Th0.85Pu0.15O2 (298 K) | experimental | unit cell a = 5.568 Å
Th(MoO4)2 (β (orthorhombic, low-temperature)) | experimental | unit cell c = 14.36 Å
BaEr2S4 (CaFe2O4 type) | experimental | unit cell a = 11.99 Å, b = 14.42 Å, c = 3.99 Å
Ba3.9Sm9.4Ti18O54 (tungsten bronze type, fundamental lattice, fundamental subcell) | experimental | unit cell a = 12.131 Å, b = 22.271 Å, c = 3.819 Å
Gd5Ge2Si1.54Sn0.46 (powder, Gd5Si2Ge2 type, monoclinic, P112_1/a setting, unique axis c, 298 K) | experimental | unit cell a = 7.605 Å, b = 14.873 Å, c = 7.831 Å
Na2Cu(SO4)2(H2O)2 (kröhnkite) | experimental | unit cell a = 5.807 Å, b = 12.656 Å, c = 5.517 Å
Rh50Al41Cu9 (Pm-3m, CsCl-type B2) | experimental | unit cell a = 2.968 Å
Mn0.47Mo1.06V0.94O6 (brannerite type) | experimental | unit cell a = 9.412 Å, b = 3.643 Å, c = 6.767 Å
Li0.97Mn1.93Y0.02O4 (Fd-3m, powder, spinel) | experimental | unit cell a = 8.218 Å
Ag3CuS2 (I41/amd, jalpaite, tetragonal I4_1/amd) | experimental | unit cell a = 8.648 Å
TiN (powder, cubic, combustion-synthesized powder) | experimental | unit cell a = 4.24 Å
Ca10O(PO4)6 (apatite) | experimental | unit cell a = 9.38 Å, c = 6.93 Å
PtTl (P6/mmm, CoSn type (B35)) | experimental | unit cell a = 5.616 Å
Pb6Sb6S17 (moëloite) | experimental | unit cell a = 15.33 Å, b = 4.04 Å, c = 23.05 Å
HfBr4 (cubic) | experimental | unit cell a = 10.95 Å
NdP5O14 (type I) | experimental | unit cell a = 13.03 Å, b = 9.001 Å, c = 8.768 Å
Pb0.40Nb6Se8 (hexagonal) | experimental | unit cell a = 10.004 Å
As2S3 (orpiment, P21/c setting) | experimental | unit cell a = 4.256 Å, b = 9.577 Å, c = 12.191 Å
YNi2B2 (298 K) | experimental | unit cell a = 8.388 Å, b = 5.212 Å, c = 6.887 Å
MoSi2 (P6222, hexagonal C40, metastable phase) | experimental | unit cell a = 4.642 Å, c = 6.529 Å
Ag0.82La3SnS7 (hexagonal, 453 K) | experimental | unit cell a = 10.404 Å, c = 6.039 Å
Li8PuO6 (hexagonal) | experimental | unit cell a = 5.64 Å, c = 15.95 Å
NaAlSi2O6 (polycrystal, jadeite, recovered from high pressure, in multiphase aggregate) | experimental | unit cell b = 8.569 Å
LuNi2 (Fd-3m, C15 Cu2Mg type) | experimental | unit cell a = 7.085 Å